Table 4. Bandgap of some solids
Material	E_g (eV)
EuCdGeSe4	2.25
CuCrSnSe4	0.5